Measured properties

When MoSi2 (2073 K) is measured, the resistivity is 400 μΩ cm.

When Li (293 K) is measured, the resistivity is 9.28 μΩ cm.